Reported measurements

According to lab measurements, Al2O3 (specimen density and purity not shown, 1073.2 K) has a thermal conductivity of 0.0693 W/(cm K).